Researchers measured Fe (α, low hydrogen concentration, for H) and found that its diffusion prefactor D0 is 0.0023 cm²/s. Researchers measured Cu (dilute, for Si) and found that its diffusion prefactor D0 is 0.07 cm²/s. When Cu (Fm-3m, fcc, for Cu) is measured, the diffusion prefactor D0 is 0.13 cm²/s. When Fe (α, paramagnetic region, Arrhenius fit, for Cu, 1045 to 1173 K) is measured, the diffusion prefactor D0 is 114.33 cm²/s. Researchers measured Fe (bcc, for C) and found that its diffusion prefactor D0 is 0.01 cm²/s. When Mg2SiO4 (olivine, M1 site, extrinsic region, for Fe, along c, 1373 to 1398 K) is measured, the diffusion prefactor D0 is 5.9e-07 cm²/s. When Fe0.9309Si0.0691 (14C tracer, for C, 773 to 1073 K) is measured, the diffusion prefactor D0 is 2.2 cm²/s. Researchers measured Si (average value for dopant diffusion, for As) and found that its diffusion prefactor D0 is 0.091 cm²/s. When AgCl (single vacancy component, for Cl, 580 to 706 K) is measured, the diffusion prefactor D0 is 35 cm²/s. When Ag0.834In0.166 (for In, 773 to 1173 K) is measured, the diffusion prefactor D0 is 0.57 cm²/s. When SiO2 (amorphous, for Na) is measured, the diffusion prefactor D0 is 6.9 cm²/s. When Si (interstitial diffusion, for Cr, 1173 to 1523 K) is measured, the diffusion prefactor D0 is 0.01 cm²/s. Researchers measured GaAs (for Au, 1013 to 1298 K) and found that its diffusion prefactor D0 is 0.001 cm²/s. Researchers measured Na3KAl4Si4O16 (nepheline, 4He, natural sample, for He) and found that its diffusion prefactor D0 is 0.00363 cm²/s. Researchers measured Zr (polycrystal, for S, 870 to 1080 K) and found that its diffusion prefactor D0 is 8.9 cm²/s. Researchers measured Si3N4 (β, for N, 1573 to 1673 K) and found that its diffusion prefactor D0 is 6000000 cm²/s. Researchers measured GaAs (atomic Si, for Si) and found that its diffusion prefactor D0 is 0.0004 cm²/s. Researchers measured Ca0.67Na0.33Al1.67Si2.33O8 (plagioclase, in air, for La, along perpendicular to [010]) and found that its diffusion prefactor D0 is 110 cm²/s. Researchers measured Pb (for Pb) and found that its diffusion prefactor D0 is 0.28 cm²/s. When V (polycrystal, for V, 1578 to 1888 K) is measured, the diffusion prefactor D0 is 118 cm²/s. Researchers measured Pd (Fm-3m, fcc, dilute tritium, for T) and found that its diffusion prefactor D0 is 0.00075 cm²/s. When Ti (Im-3m, β, below about 1200 C, for Sn) is measured, the diffusion prefactor D0 is 0.00038 cm²/s. Researchers measured Ni (1 at% Si, for Si) and found that its diffusion prefactor D0 is 1.5 cm²/s. When WSi2 (bulk of silicide layer, liquid Cu between W and Si, for Si, 1423 to 1573 K) is measured, the diffusion prefactor D0 is 4.6e-05 cm²/s.